Laboratory data

By experiment, one obtains for PbMg0.2233Nb0.4467Ti0.33O3 (298 K) a density of 8060 kg/m³.

By experiment, one obtains for Al2O3 (θ, approximate value) a density of 3600 kg/m³.